Laboratory data

- Ca4H(PO4)3(H2O)2.5: density (experimental) 2.6 g/cm³
- Cd (vacuum distilled, 293 K): density (experimental) 8.6 g/cm³